Measured properties

- Mn (α, 500 K): linear thermal expansion coefficient (lab-measured) 27.2 10⁻⁶/K
- La0.6Sr0.4Co0.2Fe0.8O3 (oxygen-nonstoichiometric (3-delta), 303 to 1273 K): linear thermal expansion coefficient (lab-measured) 17.5 10⁻⁶/K
- Sn (in the basal plane, 293 K): linear thermal expansion coefficient (lab-measured) 15.4 10⁻⁶/K
- TeO2 (amorphous): linear thermal expansion coefficient (lab-measured) 15.5 10⁻⁶/K
- AgBr: linear thermal expansion coefficient (lab-measured) 35 10⁻⁶/K
- MgTi2O5 (orthorhombic, along c, 293 to 1293 K): linear thermal expansion coefficient (lab-measured) 15.9 10⁻⁶/K
- CaMgSiO4 (monticellite, along c): linear thermal expansion coefficient (lab-measured) 7.6 10⁻⁶/K
- KBr (680 K): linear thermal expansion coefficient (lab-measured) 52 10⁻⁶/K
- Pu (Fddd, γ): linear thermal expansion coefficient (lab-measured) 31 10⁻⁶/K
- SiO2 (amorphous, fused quartz, 298 K): linear thermal expansion coefficient (lab-measured) 0.5 10⁻⁶/K
- U3Si2 (293 to 1173 K): linear thermal expansion coefficient (lab-measured) 14.6 10⁻⁶/K
- TaB2 (hexagonal): linear thermal expansion coefficient (lab-measured) 8.5 10⁻⁶/K
- C (P63/mmc, graphite, in the basal plane): linear thermal expansion coefficient (lab-measured) -1.8 10⁻⁶/K
- Sc2(WO4)3 (orthorhombic, along a, 293 to 1073 K): linear thermal expansion coefficient (lab-measured) -6.3 10⁻⁶/K
- Al2O3 (along c, 273 to 1800 K): linear thermal expansion coefficient (lab-measured) 9.08 10⁻⁶/K
- WC (293 to 1273 K): linear thermal expansion coefficient (lab-measured) 5.4 10⁻⁶/K